## AlAs
Experimental results
zone-centre LO phonon: 404 cm⁻¹

## AlN
Experimental results
zone-centre LO phonon: 916 cm⁻¹

## ZnSe
Experimental results
zone-centre LO phonon: 252 cm⁻¹

## ZnTe (F-43m, zincblende)
Experimental results
zone-centre LO phonon: 208 cm⁻¹

## GaN (A1)
Experimental results
zone-centre LO phonon: 734 cm⁻¹

## Al0.30Ga0.70As (GaAs-like mode)
Experimental results
zone-centre LO phonon: 278 cm⁻¹

## In0.53Ga0.47As (film, zincblende, GaAs-like mode, approximate, film on InP, 300 K)
Experimental results
zone-centre LO phonon: 270 cm⁻¹

## GaN (P63mc, wurtzite, E1, 298 K)
Experimental results
zone-centre LO phonon: 740 cm⁻¹

## LiCl
Experimental results
zone-centre LO phonon: 398 cm⁻¹

## CsF (Fm-3m, rock salt)
Experimental results
zone-centre LO phonon: 245 cm⁻¹

## RbCl (Fm-3m, NaCl type)
Experimental results
zone-centre LO phonon: 173 cm⁻¹

## BaO (cubic)
Experimental results
zone-centre LO phonon: 425 cm⁻¹

## CdS (P63mc, wurtzite, A1, approximate)
Experimental results
zone-centre LO phonon: 305 cm⁻¹

## CdTe (film, epitaxial layer on InSb(100), 298 K)
Experimental results
zone-centre LO phonon: 166 cm⁻¹

## ZnO (P63mc, wurtzite, E1, bulk)
Experimental results
zone-centre LO phonon: 583 cm⁻¹

## ZnO (P63mc, film, wurtzite, E1)
Experimental results
zone-centre LO phonon: 587 cm⁻¹

## CdS0.015Se0.985 (lower of two modes, polarization not determined)
Experimental results
zone-centre LO phonon: 211 cm⁻¹

## GaN (wurtzite, E1)
Experimental results
zone-centre LO phonon: 745 cm⁻¹

## Ga0.47In0.53As
Experimental results
zone-centre LO phonon: 274 cm⁻¹

## Ga0.496In0.504P (film, GaP-like LO mode, spontaneously ordered alloy, 298 K)
Experimental results
zone-centre LO phonon: 380 cm⁻¹

## GaSb (ZnS structure, 4 K)
Experimental results
zone-centre LO phonon: 241 cm⁻¹

## CdSe (P63mc, wurtzite)
Experimental results
zone-centre LO phonon: 218 cm⁻¹

## AlN (wurtzite, A1 (E parallel to c))
Experimental results
zone-centre LO phonon: 888 cm⁻¹

## ZnS (cubic, 300 K)
Experimental results
zone-centre LO phonon: 352 cm⁻¹

## GaN (P63mc, film, wurtzite, E1, n-type, 298 K)
Experimental results
zone-centre LO phonon: 750 cm⁻¹

## GaN (P63mc, film, wurtzite, A1, Mg-doped, on sapphire, 25 K)
Experimental results
zone-centre LO phonon: 741 cm⁻¹

## AlN (P63mc, wurtzite, E1, zero-pressure intercept of linear pressure fit; LO modes poorly resolved)
Experimental results
zone-centre LO phonon: 895 cm⁻¹

## AlN (P63mc, wurtzite, A1, zero-pressure intercept of linear pressure fit)
Experimental results
zone-centre LO phonon: 888 cm⁻¹

## GaP (300 K)
Experimental results
zone-centre LO phonon: 402 cm⁻¹

## AgI (β, A1, 80 K)
Experimental results
zone-centre LO phonon: 124 cm⁻¹

## Al0.48In0.52As (AlAs-like mode)
Experimental results
zone-centre LO phonon: 369 cm⁻¹

## Ga0.525In0.475P (film, InP-like mode, partially ordered alloy, 298 K)
Experimental results
zone-centre LO phonon: 364 cm⁻¹